When Al2O3 (R-3c, α) is measured, the heat of fusion is 28.3 kcal/mol.

When Al is measured, the heat of fusion is 2.66 kcal/mol.